Laboratory data

Experiments find that C (P63/mmc, graphite, 298 K) has a heat capacity of 8.5 J/(mol K).